Values from experiment

When GaAs (doubly charged vacancy term, scales as (n/ni)^2, value at n = ni, for Sn) is measured, the diffusion prefactor D0 is 800 cm²/s.
When W (for Th) is measured, the diffusion prefactor D0 is 1 cm²/s.
When Ag0.70Zn0.30 (for Zn) is measured, the diffusion prefactor D0 is 0.46 cm²/s.
Researchers measured Na2S (in hydrogen, for Na, 793 to 973 K) and found that its diffusion prefactor D0 is 830 cm²/s.
When Cu (fcc, for Cu) is measured, the diffusion prefactor D0 is 0.78 cm²/s.
Researchers measured Ce (Im-3m, δ, bcc, for Ce) and found that its diffusion prefactor D0 is 0.012 cm²/s.
When Ti (γ, interdiffusion at 5 at.% U, for U, 1223 to 1348 K) is measured, the diffusion prefactor D0 is 0.00046 cm²/s.
When Fe (for Cr) is measured, the diffusion prefactor D0 is 8.5 cm²/s.
When TaC (substoichiometric carbide, for C, 1973 to 2973 K) is measured, the diffusion prefactor D0 is 0.18 cm²/s.
Researchers measured Mo (for H) and found that its diffusion prefactor D0 is 0.01 cm²/s.
Researchers measured Fe (Im-3m, polycrystal, α, for Cu) and found that its diffusion prefactor D0 is 0.57 cm²/s.
Researchers measured NaCl (for Na, 873 to 993 K) and found that its diffusion prefactor D0 is 29 cm²/s.
Researchers measured NbNi3 (for Ni, 1363 to 1643 K) and found that its diffusion prefactor D0 is 0.18 cm²/s.
Researchers measured Fe (α, for Cr) and found that its diffusion prefactor D0 is 2.53 cm²/s.
Researchers measured V (for O) and found that its diffusion prefactor D0 is 0.003 cm²/s.
When BeO (polycrystal, for Be, 1773 to 2403 K) is measured, the diffusion prefactor D0 is 5.9e-05 cm²/s.
Researchers measured PbSe (1e+18 carriers per cm³, for Fe) and found that its diffusion prefactor D0 is 0.64 cm²/s.
Researchers measured Li2Si2O5 (amorphous, glass, below Tg, for Na) and found that its diffusion prefactor D0 is 0.49 cm²/s.
When Cu (chemical diffusion at 0 at.% Al, for Al, 985 to 1270 K) is measured, the diffusion prefactor D0 is 0.131 cm²/s.
Researchers measured K (bcc, first term of two-exponential fit, for K) and found that its diffusion prefactor D0 is 0.05 cm²/s.
Researchers measured TiAl (P4/mmm, L1_0, for Co) and found that its diffusion prefactor D0 is 11 cm²/s.
Researchers measured Fe (Fm-3m, polycrystal, γ, for P, 1553 to 1623 K) and found that its diffusion prefactor D0 is 28.3 cm²/s.
Researchers measured NaCl (for Na) and found that its diffusion prefactor D0 is 0.5 cm²/s.
Researchers measured MgO (for O, 1573 to 2023 K) and found that its diffusion prefactor D0 is 2.5e-06 cm²/s.